{"formula": "Cu (film, at 900 nm)", "source": "experimental", "reflectance [%]": 98.4}
{"formula": "FeCr2S4 (Fd-3m, at 640 nm, daubréelite)", "source": "experimental", "reflectance [%]": 32.4}
{"formula": "FeTa2O6 (at 1000 nm, tapiolite, mean over grains, unpolarised, in air, natural mineral)", "source": "experimental", "reflectance [%]": 15.4}
{"formula": "Ag (film, at 650 nm, freshly evaporated opaque film)", "source": "experimental", "reflectance [%]": 98.8}
{"formula": "C (at 625 nm, graphite, mean over randomly oriented grains, unpolarised, in air)", "source": "experimental", "reflectance [%]": 13.6}
{"formula": "CoFe (at 510 nm, wairauite)", "source": "experimental", "reflectance [%]": 54}
{"formula": "Pt (at 1600 nm)", "source": "experimental", "reflectance [%]": 78}
{"formula": "AgSbS2 (at 546 nm, miargyrite, in air, R1 (lower of two polarised values))", "source": "experimental", "reflectance [%]": 31.6}
{"formula": "SiC ((0001) face, at 589.3 nm, in air, basal plate)", "source": "experimental", "reflectance [%]": 20.2}
{"formula": "Be (at 10330 nm, 298 K)", "source": "experimental", "reflectance [%]": 98.2}
{"formula": "Cu9S8 (at 580 nm, yarrowite, R2, higher-reflectance polarisation)", "source": "experimental", "reflectance [%]": 23.1}
{"formula": "Sb (at 600 nm, polished surface, 293 K)", "source": "experimental", "reflectance [%]": 66.5}